Experimental results

As measured, CaMoO4 (I41/a, powellite, 298 K) is found to have an elastic constant C16 of -13.5 GPa.

As measured, CaMoO4 (tetragonal) is found to have an elastic constant C16 of 13 GPa.